Reported measurements

compound & method & density [kg/m³] \\
\hline
Al (293 K) & experiment & 2707 \\
NiSO4(H2O)7 (298 K) & experiment & 1950 \\
La4(SiO4)3 (hexagonal) & experiment & 5310 \\
Ar (solid, solid just below freezing point) & experiment & 1656 \\
Bi (solid at melting point, 544 K) & experiment & 9740 \\
Si3N4 (amorphous, film, PECVD film, 497 nm thick, on GaAs) & experiment & 2500 \\
Ca0.6Na0.4Al1.6Si2.4O8 (labradorite) & experiment & 2690 \\
Cd(NO3)2(H2O)4 (290 K) & experiment & 2455 \\
Ag (>99% pure) & experiment & 10490 \\
Zr0.7856Y0.2144O1.8928 (cubic, 20 wt% Y2O3 stabilized, 298 K) & experiment & 5910 \\
TiSi2 (orthorhombic) & experiment & 4150 \\
Al2O3 (ceramic, cutting tool ceramic, 293 K) & experiment & 3900 \\